Measured properties

[experimental] GeO2 (hexagonal, quartz type, 298 K): density = 4.228 g/cm³
[experimental] Ag2CdSnSe4 (orthorhombic, calculated from X-ray lattice parameters): density = 5.821 g/cm³